InN (direct, 300 K) by measurement -> band gap 0.6 eV
AlN (direct) by measurement -> band gap 6.0 eV
MgO by measurement -> band gap 7.2 eV
ZnIn2Se4 (one of three discrepant reported values) by measurement -> band gap 1.9 eV
GaAs by measurement -> band gap 1.5 eV
CaIn2S4 by measurement -> band gap 2.0 eV
BN (hexagonal) by measurement -> band gap 5.9 eV
BaSi2 (indirect, approximate) by measurement -> band gap 1.3 eV
GaSb (cubic, 300 K) by measurement -> band gap 0.7 eV